LiF (Fm-3m, NaCl structure, 1023 K) | measured | elastic constant C11 39.7 GPa